## C (film, diamond, C 1s, CVD-deposited, possible charging, for C)
Experimental results
core-level binding energy: 284.1 eV

## Ti (2s, for Ti)
Experimental results
core-level binding energy: 564 eV

## CuInSe2 (4d3/2, relative to valence band maximum, for In, 298 K)
Experimental results
core-level binding energy: 18.2 eV

## Tc (4s, for Tc)
Experimental results
core-level binding energy: 69.5 eV

## ZrO2 (Zr 4p, for Zr)
Experimental results
core-level binding energy: 29 eV

## Pd (3p, lower-energy peak of the doublet, for Pd)
Experimental results
core-level binding energy: 534 eV

## Nd0.6Sr0.4CoO3 (3p, Co3+ component, for Co)
Experimental results
core-level binding energy: 60.6 eV

## LiNi0.8Co0.1Mn0.1O2 (2p3/2, fitted Ni2+ component, C 1s = 284.6 eV, for Ni)
Experimental results
core-level binding energy: 853.6 eV

## CuO (film, Cu 2p3/2, fitted component of mixed corrosion film on Ni-20%Cu, 20 h in NaCl solution, for Cu)
Experimental results
core-level binding energy: 933.9 eV

## PdO (3d5/2, referenced to adventitious C 1s at 284.9 eV, for Pd)
Experimental results
core-level binding energy: 336.9 eV

## CdO (3d5/2, for Cd, 300 K)
Experimental results
core-level binding energy: 404.4 eV

## La1.85Sr0.15CuO4 (2p3/2 (L3), for Cu)
Experimental results
core-level binding energy: 933.5 eV

## InF3 (3d5/2, for In)
Experimental results
core-level binding energy: 445.9 eV

## CsPbBr3 (film, orthorhombic, 3d5/2, for Cs)
Experimental results
core-level binding energy: 723.66 eV

## La2O3 (3d5/2, for La)
Experimental results
core-level binding energy: 833.7 eV

## TiC (film, C 1s, for C)
Experimental results
core-level binding energy: 281.3 eV